Si (2p3/2, for Si) | measured | core-level binding energy 99.34 eV
NaCl (1s, relative to vacuum level, for Na) | measured | core-level binding energy 1076.6 eV
Sb (N1 (4s), for Sb) | measured | core-level binding energy 152 eV
CoO (film, 2p1/2, as-grown film, for Co) | measured | core-level binding energy 795.8 eV
SnO2 (film, 1s, lattice oxygen, for O) | measured | core-level binding energy 531.4 eV
TiO2 (2p1/2, for Ti) | measured | core-level binding energy 464.6 eV
AlF1.7(OH)1.3(H2O)1 (powder, pyrochlore, Al 2p, charge reference C 1s 285 eV, for Al) | measured | core-level binding energy 75.8 eV
Cr2O3 (film, Cr peak, line not stated; surface oxide on chromium carbide film, for Cr) | measured | core-level binding energy 575.8 eV
W (4f5/2, for W) | measured | core-level binding energy 33.5 eV
Al (film, 2p, metallic Al0, for Al) | measured | core-level binding energy 72.4 eV
Ag (3p3/2, for Ag) | measured | core-level binding energy 573 eV
Ho (5p1/2, for Ho) | measured | core-level binding energy 30.8 eV